PbCl2 by measurement -> pressure derivative of the bulk modulus 7.4
CaCO3 by measurement -> pressure derivative of the bulk modulus 3.1
C (Fd-3m, diamond, isothermal, 298 K) by measurement -> pressure derivative of the bulk modulus 4
Mg1.84Fe0.16SiO4 (Fd-3m, ringwoodite) by measurement -> pressure derivative of the bulk modulus 4.1
Au (Vinet fit, 300 K) by measurement -> pressure derivative of the bulk modulus 6
Na2CsC60 (P21/c, powder, monoclinic polymer, Murnaghan fit up to 8.25 GPa, 298 K) by measurement -> pressure derivative of the bulk modulus 11
KCl (Fm-3m, rock salt, isothermal modulus, 298 K) by measurement -> pressure derivative of the bulk modulus 5.4
Fe2O3 (α) by measurement -> pressure derivative of the bulk modulus 4.5
KCl (Fm-3m, sylvite, adiabatic modulus) by measurement -> pressure derivative of the bulk modulus 5
NaCl (Fm-3m, NaCl structure, 800 K) by measurement -> pressure derivative of the bulk modulus 6.13
PbBi2S4 (Pnma, galenobismutite, third-order Birch-Murnaghan fit to 20.9 GPa) by measurement -> pressure derivative of the bulk modulus 5
Mg0.8Fe0.2SiO3 (majorite, 298 K) by measurement -> pressure derivative of the bulk modulus 4.4
NaF (isothermal) by measurement -> pressure derivative of the bulk modulus 5.183
NaCl (Fm-3m, NaCl structure, isothermal pressure derivative of adiabatic modulus, 298 K) by measurement -> pressure derivative of the bulk modulus 5.28
Mo (Rydberg-Vinet fit, updated ruby pressure scale, 300 K) by measurement -> pressure derivative of the bulk modulus 3.87
GaN by measurement -> pressure derivative of the bulk modulus 3.8